Experimental results

| composition | saturation magnetisation [T], experimental |
|---|---|
| Fe (pure iron, saturation flux density, 298 K) | 2.16 |
| Er2TbFe3.9Al1.1O12 (film) | 0.0136 |
| Fe (soft iron, 99% Fe, saturation induction) | 2.16 |
| NiFe2O4 (polycrystal, 298 K) | 0.3027 |
| Fe (saturation induction, 0.05% impurities) | 2.16 |
| Fe3O4 (film, 60 nm reactively sputtered film, 298 K) | 0.559 |
| Y1.55Gd0.7Yb0.75Fe4.1Ga0.9O12 (Ia-3d, film, garnet, 298 K) | 0.015 |
| Pr2Fe17 (R-3m, Th2Zn17 type, 1.2 K) | 1.69 |
| Fe97N3 (α) | 2.2 |
| SmFeO3 (orthoferrite, weak net moment of canted antiferromagnet) | 0.00842 |
| EuO (at low temperature) | 2.41 |
| BaCo1.2Ti1.2Fe9.6O19 (ceramic, M-type hexaferrite, sintered with 3 wt% Bi2O3 and 0.75 wt% Nb2O5, 4.94% porosity) | 0.2917 |
| Fe65Co35 (saturation induction Bs) | 2.43 |
| Bi0.4Ca2.6Fe3.45V1.3In0.25O12 (garnet, 293 K) | 0.008 |
| Eu0.8Tm2.2Fe4.5Ga0.5O12 (film, garnet, epitaxial film, 298 K) | 0.0708 |
| MnFe2O4 (Fd-3m, spinel, about 20% inverse, 300 K) | 0.5 |
| Fe0.775Al0.225 (slow-cooled to room temperature) | 1.29 |
| Gd0.31(Fe0.38Co0.62)0.69 (amorphous, film, evaporated film, 298 K) | 0.36 |
| Fe (high-purity iron) | 2.15 |
| Fe2O3 (γ, 298 K) | 0.47 |
| Ni (Fm-3m, fcc) | 0.57 |
| MgFe2O4 (0 K) | 0.176 |
| Fe78B13Si9 (amorphous) | 1.56 |
| BaFe12O19 (film, magnetoplumbite, field perpendicular to film, sputtered at 300 W, 550 C substrate, along c) | 0.519 |